| compound | thermal conductivity [W/(cm K)], measured |
|---|---|
| Al (low-temperature maximum of pure metal, 13 K) | 71.5 |
| Al2O3 (ceramic, density 3.8 g/cm3, not fully dense, 298 K) | 0.3 |